Experimental results

According to lab measurements, K2Mg2(SO4)3 (298 K) has a density of 2.829 g/cm³.